Cl2 (solid) was studied experimentally, and its heat of fusion equals 6.41 kJ/mol. SrCl2 was studied experimentally, and its heat of fusion equals 17.15 kJ/mol.